Reported measurements

composition & method & pressure derivative of the bulk modulus \\
\hline
Fe (Im-3m, polycrystal, bcc) & experiment & 5.3 \\
MgF2 (Pnma, PbCl2 type) & experiment & 7 \\
B4C & experiment & 4.26 \\
SiO2 (P42/mnm, stishovite, fitted together with K0, uncertainty 1.7, 298 K) & experiment & 5.7 \\
KI (Fm-3m, NaCl structure, isothermal, dB_T/dP, 298 K) & experiment & 5.56 \\
Fe2SiO4 (olivine, isothermal) & experiment & 5.2 \\
KCl (NaCl structure, from pressure derivatives of single-crystal elastic constants) & experiment & 5.35 \\
TiP2O7 & experiment & 6 \\
Ar (solid, 77 K) & experiment & 7.8 \\
LiF & experiment & 4.53 \\
TiO2 (P42/mnm, rutile, adiabatic) & experiment & 6.76 \\
NaI (Fm-3m, rock salt, isothermal modulus, 298 K) & experiment & 5.52 \\
Ni2Si (Pnma, orthorhombic Pbnm) & experiment & 4.5 \\
Fe3C (Pnma, cohenite, isothermal, methanol-ethanol-water medium with laser annealing) & experiment & 5.2 \\
Mg3Si4O10(OH)2 (talc, Birch-Murnaghan fit) & experiment & 12.1 \\
InP (F-43m, zincblende) & experiment & 4.8 \\
CaF2 & experiment & 4.7 \\
Mg2C (cubic) & experiment & 5.1 \\
KF (Fm-3m, rock salt, isothermal modulus, 298 K) & experiment & 5.04 \\
HNO3 (solid) & experiment & 9.5 \\
PON (cristobalite-type, fourth-order Birch-Murnaghan fit to 55 GPa, 298 K) & experiment & 1.78 \\
SiO2 (α-quartz, adiabatic bulk modulus, 298 K) & experiment & 6 \\
Xe (solid, 159 K) & experiment & 8.8 \\
Sn (6-coordinate) & experiment & 4.9 \\
CsI (Pm-3m, CsCl structure) & experiment & 5.93 \\
BaS (powder, B2, high-pressure phase, extrapolated to zero pressure) & experiment & 7.8 \\
Mg2SiO4 (Pnma, polycrystal, α (olivine, forsterite), adiabatic, linear fit to 12.5 GPa, 298 K) & experiment & 4.4 \\
BC5 (cubic, diamond-like) & experiment & 4.5 \\
Fe (298 K) & experiment & 5.9 \\
K (isothermal) & experiment & 4.15 \\
NaCl (isothermal, 298 K) & experiment & 5.35 \\
MgAl5.2O8.8 (Fd-3m, spinel, isothermal modulus, 298 K) & experiment & 4.19 \\